Experiments find that FeOOH (lepidocrocite (γ)) has a formation enthalpy of -552 kJ/mol.

Experiment gives Co(SCN)2 (298 K) a formation enthalpy of 101 kJ/mol.

Experiment gives Re2O7 (298 K) a formation enthalpy of -1238 kJ/mol.

Experiment gives CoSi a formation enthalpy of -92 kJ/mol.

Experiments find that P (amorphous, relative to crystalline reference P, 298 K) has a formation enthalpy of -7.5 kJ/mol.

Experiment gives CaWO4 (tetragonal, 298 K) a formation enthalpy of -1640.2 kJ/mol.

Experiments find that CuBr (298.15 K) has a formation enthalpy of -105 kJ/mol.

Experiments find that MgAl2O4 (Fd-3m, spinel, 298 K) has a formation enthalpy of -2288 kJ/mol.

Experiments find that BaSO4 (298 K) has a formation enthalpy of -1473.2 kJ/mol.

Experiments find that SrH2 (orthorhombic) has a formation enthalpy of -176.8 kJ/mol.

Experiments find that TiNi (298 K) has a formation enthalpy of -67.8 kJ/mol.

Experiment gives NH4Cl (solid, 298.15 K) a formation enthalpy of -314.5 kJ/mol.

Experiments find that ZrI4 (298 K) has a formation enthalpy of -485.3 kJ/mol.

Experiments find that BeCl2 (298 K) has a formation enthalpy of -512 kJ/mol.

Experiment gives CaFeSi2O6 (hedenbergite, 298 K) a formation enthalpy of -2845.4 kJ/mol.

Experiment gives BaCrO4 (298 K) a formation enthalpy of -1446 kJ/mol.